{"formula": "Al1.3Ge0.7W (P6222, powder, CrSi2 type)", "source": "experimental", "unit cell": "a = 4.82 Å, c = 6.71 Å"}
{"formula": "Al3Pd2 (P-3m1, Al3Ni2 type)", "source": "experimental", "unit cell": "c = 5.16 Å"}
{"formula": "Cs (4.2 K)", "source": "experimental", "unit cell": "a = 6.04 Å"}